When Sm3Ni7B2 (P63/mmc, 298 K) is measured, the unit cell is a = 5.142 Å, c = 14.348 Å. When FePO4(H2O)2 (phosphosiderite) is measured, the unit cell is a = 5.32 Å, b = 9.87 Å, c = 8.69 Å. Researchers measured Fe3(AsO4)2(H2O)8 (symplesite) and found that its unit cell is a = 7.87 Å, b = 9.41 Å, c = 4.72 Å. Researchers measured Ba12Sn4S23 (monoclinic) and found that its unit cell is a = 13.406 Å, b = 12.423 Å, c = 26.85 Å. When Ca3In2Ge3O12 (Ia-3d, garnet) is measured, the unit cell is a = 12.62 Å. Researchers measured NaDyTiO4 (tetragonal) and found that its unit cell is a = 3.77 Å, c = 12.22 Å. Researchers measured Ru (hexagonal, 293 K) and found that its unit cell is a = 2.706 Å. Researchers measured DyOCl (P4/nmm, PbFCl type) and found that its unit cell is c = 6.62 Å.